Measured properties

CuPbAsS3 (Pmn21, seligmannite, shortest As-S distance, for As-S) by measurement -> bond length 2.263 Å
Gd2Ti2O7 (average, coordination number 8, for Gd-O) by measurement -> bond length 2.46 Å
CoSb3 (Im-3, skutterudite, longer edge of anion ring, for Sb-Sb, 298 K) by measurement -> bond length 2.98 Å
V2O3 (R-3c, karelianite, corundum type, shorter of two distances, for V-O) by measurement -> bond length 1.963 Å